E_g(As) = 0.3 eV.

CdAs2's band gap is 1.0 eV.